Reported measurements

formula & method & unit cell \\
\hline
GaAs (F-43m, zincblende, Ga-rich sample, prepared at 1000 C) & experiment & a = 5.653 Å \\